Values from experiment

| compound | melting point [°C], measured |
|---|---|
| ZnO (under argon pressure of tens of atmospheres) | 1975 |
| CdCr2Se4 (Fd-3m, spinel, incongruent) | 885 |
| TaF5 | 95.1 |
| Al (Fm-3m, fcc, 99.996 mass% purity) | 660.1 |
| UN | 2830 |
| Th (cubic) | 1750 |
| Pb3Bi4Se9 (incongruent) | 720 |
| CeMg3 | 780 |
| MoSi2 | 2010 |
| BaSe (cubic) | 1830 |
| BiCl3 | 235 |
| UO2(NO3)2(H2O)6 (orthorhombic) | 60.2 |
| V2Zr | 1300 |
| LiYbF4 | 800 |
| InSb (zinc blende) | 535 |
| PbGa2S4 (orthorhombic, congruent) | 875 |
| VBe12 (approximate) | 1700 |
| YFe2O4 | 1320 |
| Na2S | 1172 |
| Au (ITS-90 scale) | 1064.2 |
| LaBr3 (P63/m, Ce-doped, 0.5 mol%) | 783 |
| InSnCo3S2 (rhombohedral) | 890 |
| H2O (ice I, triple point with liquid and vapour) | 0.01 |
| Be3Al2(SiO3)6 (beryl, hexagonal, uncertainty of 100 C) | 1410 |